Measured properties

compound & method & activation energy of diffusion [eV] \\
\hline
ZnO (for Zn, 1223 to 1653 K) & experiment & 3.2 \\
ZrO2 (tetragonal, stabilized with 3 mol% Y2O3, for Hf) & experiment & 5.3 \\